Measurements on Be (standard enthalpy of atomization) yield a cohesive energy of 321 kJ/mol. Measurements on Si (standard atomization enthalpy) yield a cohesive energy of 439 kJ/mol. By experiment, one obtains for Ar (Fm-3m, fcc) a cohesive energy of 7.7 kJ/mol. By experiment, one obtains for C (Fd-3m, diamond, enthalpy of atomisation at 298.15 K, 298 K) a cohesive energy of 714.79 kJ/mol. Measurements on Dy (sublimation enthalpy to monatomic gas at 298 K, 298 K) yield a cohesive energy of 290.4 kJ/mol. By experiment, one obtains for Ni (enthalpy of atomisation) a cohesive energy of 429.7 kJ/mol. By experiment, one obtains for Li (enthalpy of atomisation) a cohesive energy of 161 kJ/mol. Measurements on Ni (atomisation enthalpy at 298 K, 298 K) yield a cohesive energy of 430.1 kJ/mol. By experiment, one obtains for Ga (enthalpy of atomization) a cohesive energy of 289 kJ/mol. By experiment, one obtains for As (enthalpy of atomisation at 298 K, not 0 K, 298 K) a cohesive energy of 302.5 kJ/mol. By experiment, one obtains for Cr (atomization enthalpy at 0 K, 0 K) a cohesive energy of 395 kJ/mol. Measurements on Fe (enthalpy of atomisation at 25 C, 298 K) yield a cohesive energy of 415 kJ/mol. Measurements on Ru (atomisation enthalpy at 298 K, from standard state, 298 K) yield a cohesive energy of 640 kJ/mol. By experiment, one obtains for Tl (enthalpy of atomisation at 298 K, not 0 K, 298 K) a cohesive energy of 182.2 kJ/mol. Measurements on As (rhombohedral, atomisation enthalpy at 298 K, 298 K) yield a cohesive energy of 302.5 kJ/mol. Measurements on Rh (Fm-3m, fcc, standard enthalpy of atomization, 298 K) yield a cohesive energy of 556 kJ/mol. Measurements on Xe (fcc, 0 K) yield a cohesive energy of 15.6 kJ/mol. Measurements on La (hexagonal, atomisation enthalpy at 298 K, 298 K) yield a cohesive energy of 416.7 kJ/mol. By experiment, one obtains for BaS a cohesive energy of 918 kJ/mol. Measurements on Cr (enthalpy of atomisation, 298 K) yield a cohesive energy of 397 kJ/mol. By experiment, one obtains for Co (enthalpy of atomization at 25 °C, 298 K) a cohesive energy of 428 kJ/mol. Measurements on Ir (sublimation enthalpy at 298 K, 298 K) yield a cohesive energy of 669 kJ/mol. By experiment, one obtains for Ca (atomisation enthalpy at 298 K, from standard state, 298 K) a cohesive energy of 178.2 kJ/mol. By experiment, one obtains for Si (atomisation enthalpy at 298 K, 298 K) a cohesive energy of 439 kJ/mol. Measurements on Li (bcc, atomization enthalpy at 298 K, 298 K) yield a cohesive energy of 159.4 kJ/mol. By experiment, one obtains for Ho (enthalpy of sublimation at 298 K, 298 K) a cohesive energy of 300.6 kJ/mol. By experiment, one obtains for Pd (standard enthalpy of atomisation, 298 K) a cohesive energy of 377 kJ/mol. By experiment, one obtains for Zr (enthalpy of atomization at 298 K, 298 K) a cohesive energy of 609 kJ/mol. By experiment, one obtains for La (P63/mmc, hcp, standard enthalpy of atomisation) a cohesive energy of 416.7 kJ/mol. By experiment, one obtains for Co (P63/mmc, hcp) a cohesive energy of 425.5 kJ/mol. Measurements on Nd (enthalpy of atomisation at 298.15 K, 298.15 K) yield a cohesive energy of 327.6 kJ/mol. Measurements on Si (atomisation enthalpy) yield a cohesive energy of 440 kJ/mol.